{"formula": "Si ((111) face, zero-bias barrier, vacuum-cleaved surface, with Fe)", "source": "experimental", "Schottky barrier for electrons [eV]": 0.63}
{"formula": "GaAs (n-type, before annealing, with Al)", "source": "experimental", "Schottky barrier for electrons [eV]": 0.8}
{"formula": "In0.1Ga0.9N (film, 6e+17 carriers per cm³, n-type, contact annealed at 500 C, with Ir)", "source": "experimental", "Schottky barrier for electrons [eV]": 0.8}
{"formula": "GaN (film, 5e+17 carriers per cm³, sputtered Cu, corrected for ideality factor 1.2, with Cu, 298 K)", "source": "experimental", "Schottky barrier for electrons [eV]": 1.35}